Task: give the experimental result for Sc2Cl2C (P-3m1, 1T).
Answer: unit cell a = 3.399 Å, c = 8.858 Å

Task: give the experimental result for EuCo2Ga3 (BaZn5 type).
Answer: unit cell a = 10.126 Å, b = 7.691 Å, c = 5.191 Å